compound & method & saturation magnetostriction [10⁻⁶] \\
\hline
Fe0.81Ga0.19 (polycrystal, A2, directionally grown rod, 20 mm/h, along rod axis, strong <001> texture, 46.3 MPa compressive prestress) & experiment & 254 \\
MgFe2O4 (spinel, along [100]) & experiment & -10 \\
Fe3Al (Fm-3m, D03, ordered, along [111], 298 K) & experiment & 20 \\
Co0.25Mn0.75Fe2O4 (along [111], 290 K) & experiment & 19 \\
Fe2.05Ti0.95O4 (Fd-3m, spinel, along [100], 77 K) & experiment & 4700 \\
Fe2.82Ti0.18O4 (titanomagnetite, along [111], 290 K) & experiment & 109 \\
Mg0.63Fe1.26Mn1.11O4 (spinel, along [100]) & experiment & 49.5 \\
Ni0.3Zn0.45Fe2.25O4 (along [100], 293 K) & experiment & -15 \\